Reported measurements

| formula | defect level above the valence band [eV], experimental |
|---|---|
| SiC (P63mc, 6H, acceptor, for B, 300 K) | 0.36 |
| SiC (P63mc, film, 4H, boron-related deep trap, for B) | 0.6 |
| Si (double donor, substitutional, for Pt) | 0.08 |
| Si (donor, Au+/Au0, for Au) | 0.35 |
| GaAs (acceptor, Cr2+/Cr3+ level, substitutional, optical threshold, for Cr, 80 K) | 0.81 |
| GaAs (acceptor, 0/- transition, Ga site, for Fe) | 0.52 |
| GaAs (single acceptor (0/-), for V) | 1.29 |
| Ge (acceptor, for Mn) | 0.37 |
| GaP (acceptor, hole binding energy, approximate, for Mn) | 0.4 |
| Si (donor, deep, for Pt) | 0.32 |
| Si (shallow acceptor, recombination-active state, approximate, for boron-oxygen complex BsO2i) | 0.04 |
| GaAs (from surface Fermi-level pinning position, for As antisite) | 0.5 |
| CdS (for Cu) | 1.1 |
| Ge (second acceptor level, Zn-/Zn2-, for Zn) | 0.09 |
| ZnS (film, doubly charged (V_Zn2-), from PL line using assumed gap 3.68 eV, for Zn vacancy, 4.7 K) | 1.09 |
| SiC (shallow boron acceptor, for B) | 0.35 |